- HgS (metacinnabar): standard entropy (lab-measured) 19.9 cal/(mol K)
- U3Si2 (298 K): standard entropy (lab-measured) 47.2 cal/(mol K)
- Na2B4O7 (crystalline, 298 K): standard entropy (lab-measured) 45.3 cal/(mol K)
- UO2.33 (β, 298 K): standard entropy (lab-measured) 19.96 cal/(mol K)
- CaMoO4 (298 K): standard entropy (lab-measured) 29.3 cal/(mol K)
- FeCr2O4 (chromite, 298 K): standard entropy (lab-measured) 34.9 cal/(mol K)
- Se (hexagonal, 298 K): standard entropy (lab-measured) 10 cal/(mol K)
- RbBr (298 K): standard entropy (lab-measured) 25.9 cal/(mol K)
- Sr2SiO4 (298 K): standard entropy (lab-measured) 36.6 cal/(mol K)
- BaSi2O5 (298 K): standard entropy (lab-measured) 36.6 cal/(mol K)
- Cr (298 K): standard entropy (lab-measured) 5.8 cal/(mol K)
- NaNO3: standard entropy (lab-measured) 28.8 cal/(mol K)